Values from experiment

According to lab measurements, PbTiO3 (tetragonal) has a piezoelectric coefficient d31 of -25 pC/N.